## UNi2 (P63/mmc, MgZn2 type)
Measured results
saturation moment per atom: 0.02 μB

## Fe80P13C7 (amorphous)
Measured results
saturation moment per atom: 1.68 μB

## Ni2MnSb (Heusler)
Measured results
saturation moment per atom: 0.825 μB

## Ti0.95Co0.05O2 (film, anatase, as-made PLD film)
Measured results
saturation moment per atom: 0.00267 μB

## Fe8N (α′, body-centred tetragonal)
Measured results
saturation moment per atom: 2.13 μB

## DyFeNi4
Measured results
saturation moment per atom: 0.773 μB

## Co
Measured results
saturation moment per atom: 1.72 μB

## Fe0.919Os0.081
Measured results
saturation moment per atom: 1.97 μB

## Fe4N (Pm-3m, γ′, antiperovskite, 0 K)
Measured results
saturation moment per atom: 1.77 μB

## Cu2MnIn
Measured results
saturation moment per atom: 1 μB

## Ni0.966Au0.034
Measured results
saturation moment per atom: 0.58 μB

## Er (along 30° from c, 0 K)
Measured results
saturation moment per atom: 9.1 μB